Values from experiment

BaFI by measurement -> bulk modulus 47 GPa
Mg0.73Fe0.26O (Fm-3m, halite) by measurement -> bulk modulus 158.4 GPa
Co2SiO4 (Fd-3m, γ (spinel), isothermal, K' fixed at 4.0, 298 K) by measurement -> bulk modulus 219 GPa
SiO2 (P6222, β-quartz, 873 K) by measurement -> bulk modulus 56.4 GPa